Measurements on SiO2 (amorphous, film, wet thermal oxide) yield a Young's modulus of 57 GPa.

By experiment, one obtains for Fe (bcc) a Young's modulus of 209 GPa.

By experiment, one obtains for AlN (sample density 3.03 g/cm3, 1273 K) a Young's modulus of 316.75 GPa.

Measurements on Al (polycrystal, 99+% pure, wrought, annealed, 298 K) yield a Young's modulus of 71 GPa.

By experiment, one obtains for W (fiber) a Young's modulus of 410 GPa.

By experiment, one obtains for Pt57.5Cu14.7Ni5.3P22.5 (amorphous) a Young's modulus of 95 GPa.

Measurements on ZrN (Fm-3m, rock salt, orientation average from single-crystal elastic constants) yield a Young's modulus of 389 GPa.

Measurements on NbC (cubic) yield a Young's modulus of 450 GPa.

By experiment, one obtains for Th (Fm-3m, fcc, 298 K) a Young's modulus of 77.2 GPa.

By experiment, one obtains for BeO (ceramic, extrapolated to zero porosity, 298 K) a Young's modulus of 385 GPa.

By experiment, one obtains for H2O (ice, length at 45 degrees to normal of freezing surface, 247 K) a Young's modulus of 8.83 GPa.

Measurements on AlN yield a Young's modulus of 331 GPa.

By experiment, one obtains for Ti0.71Cr0.29N (film, vacuum-arc coating, 0.5 kV pulsed bias) a Young's modulus of 331 GPa.

Measurements on B4C (whisker, tensile modulus) yield a Young's modulus of 450 GPa.

By experiment, one obtains for SiC (ceramic, α, hot pressed, 99.35% dense, 1-2 wt% Al, 1673 K) a Young's modulus of 417 GPa.

Measurements on Al (polycrystal, annealed sheet, commercial-purity 1100-O) yield a Young's modulus of 70 GPa.

By experiment, one obtains for Al2O3 (1373 K) a Young's modulus of 340 GPa.

By experiment, one obtains for BN (ceramic, α, hot-pressed, perpendicular to pressing direction, 973 K) a Young's modulus of 3.53 GPa.

By experiment, one obtains for MoS2 (suspended exfoliated flake about 8 nm thick, in the basal plane) a Young's modulus of 350 GPa.

Measurements on PbSe (polycrystal, PECS sintered) yield a Young's modulus of 64.3 GPa.

Measurements on Co yield a Young's modulus of 208 GPa.

Measurements on Ti (P63/mmc, α (hcp), commercially pure) yield a Young's modulus of 110 GPa.

Measurements on Zr (593 K) yield a Young's modulus of 75 GPa.

By experiment, one obtains for C (graphene, graphene trilayer, in the basal plane) a Young's modulus of 980 GPa.